Values from experiment

| compound | piezoelectric coefficient d24 [pC/N], experimental |
|---|---|
| BaTiO3 (tetragonal, 298 K) | 587 |
| Ba2NaNb5O15 (orthorhombic, 296 K) | 52 |
| NH4B5O8(H2O)4 | 13 |
| Ba2NaNb5O15 (orthorhombic 2mm) | 52 |
| LiGaO2 (orthorhombic, point group mm2) | -6 |